Laboratory data

Mo3Si (cubic) | experimental | resistivity 21.6 μΩ cm
Nb (ideal resistivity, 77 K) | experimental | resistivity 2.37 μΩ cm
Mo (polycrystal, commercial purity, 298 K) | experimental | resistivity 5.7 μΩ cm
Bi (along c, 293 K) | experimental | resistivity 138 μΩ cm
Sn (approximate value) | experimental | resistivity 12 μΩ cm
Cu (given as electrical conductivity) | experimental | resistivity 1.72 μΩ cm
Sn (373 K) | experimental | resistivity 15.5 μΩ cm
Sb (grey, 293 K) | experimental | resistivity 40.1 μΩ cm
Cu (soft conductor grade, 293 K) | experimental | resistivity 1.754 μΩ cm
Sn (tetragonal, along c, 293 K) | experimental | resistivity 14.3 μΩ cm
Co (ideal part, residual resistivity excluded; mean over directions, 273 K) | experimental | resistivity 5.2 μΩ cm
Ga (alpha, along b, 293 K) | experimental | resistivity 54.3 μΩ cm
Na0.283Pb0.717 (β, 573 K) | experimental | resistivity 108 μΩ cm
Pt0.552Rh0.448 (thermocouple alloy, 30 wt% Rh) | experimental | resistivity 21 μΩ cm
Cu0.989Ni0.011 (293 K) | experimental | resistivity 2.85 μΩ cm
Ag (electrical conductivity, DC, 298 K) | experimental | resistivity 1.59 μΩ cm